For rubidium bromide (RbBr), Eg = 7.4 eV. RbSmGeSe4 and dirubidium telluride (Rb2Te) have forbidden gaps of 2.2 and 3.3 eV, respectively. The conduction band of Rb4Pb(PSe4)2 lies 2.22 eV above its valence band.